Reported measurements

Researchers measured Bi6Zn2Ta4O21 (ceramic, β, low-temperature form (L-BZT), microwave frequency) and found that its static permittivity is 66.3.
Researchers measured La2O3 (film, hexagonal, maximum for 5-30 nm MOCVD films on nitridated interfacial layer) and found that its static permittivity is 19.
When BaTi0.6Ni0.2W0.2O3 (ceramic, microwave frequency) is measured, the static permittivity is 29.8.
When BaTiO3 (ceramic, along poling axis, unclamped (constant stress)) is measured, the static permittivity is 1200.
When LiNbO3 (trigonal, constant strain (clamped), along c) is measured, the static permittivity is 29.
Researchers measured ZnO (P63mc, wurtzite, in the basal plane, 298 K) and found that its static permittivity is 9.3.
When CaO (granules) is measured, the static permittivity is 11.8.
Researchers measured Ta2O5 (film, anodically formed oxide, 300 K) and found that its static permittivity is 25.
Researchers measured CoO (296 K) and found that its static permittivity is 12.19.
When ZnSnAs2 (300 K) is measured, the static permittivity is 15.6.
When PbNb2O6 (ceramic, PbNb2O6-based transducer ceramic, poled) is measured, the static permittivity is 280.
When CaO (at 2 MHz, 283 K) is measured, the static permittivity is 11.8.
When Si3N4 is measured, the static permittivity is 7.4.
When NH4H2PO4 (small alternating voltage, along c, 298 K) is measured, the static permittivity is 15.5.
When ZnSe (F-43m, zincblende) is measured, the static permittivity is 8.33.
When KTiOAsO4 (orthorhombic, unclamped, along y) is measured, the static permittivity is 12.
Researchers measured LiNbO3 (film, at 1 MHz, RF magnetron sputtered film on n-type (001)Si, high defect concentration) and found that its static permittivity is 29.
When Rb2MnCl4 (I4/mmm, K2NiF4 type, in the basal plane, 80 K) is measured, the static permittivity is 7.8.
Researchers measured BaTiO3 (approximate value, 293 K) and found that its static permittivity is 1500.
When GaSb (table mostly at 300 K) is measured, the static permittivity is 15.69.
When MnNb2O6 (5 to 500 kHz, along b, 298 K) is measured, the static permittivity is 16.1.
Researchers measured Ca(Li0.3333Nb0.6667)0.8Sn0.2O3 (ceramic, at microwave frequency) and found that its static permittivity is 23.3.
When Si3N4 (ceramic, typical sintered body) is measured, the static permittivity is 9.
When Pb(Zn0.3333Nb0.6667)0.93Ti0.07O3 (along [001] poling axis, constant stress, multidomain, along [001], 298 K) is measured, the static permittivity is 5622.
When Nb3O7Cl (20 Hz to 100 MHz, along b) is measured, the static permittivity is 85.
When CdSe (constant stress, at 10 kHz, along c, 298 K) is measured, the static permittivity is 10.65.
Researchers measured (Pb0.994La0.004)(Zr0.95Ti0.05)0.98Nb0.02O3 (ceramic) and found that its static permittivity is 310.
When LaLuO3 (film, ALD gate dielectric) is measured, the static permittivity is 30.
When K2SO4 (orthorhombic, static (infinite wavelength), along b) is measured, the static permittivity is 5.68.
Researchers measured AgGaS2 (neither constant stress nor constant strain, along a) and found that its static permittivity is 10.
When BaO is measured, the static permittivity is 32.8.
When NaAlSi3O8 (albite, natural mineral, dielectric-liquid separation method) is measured, the static permittivity is 4.7.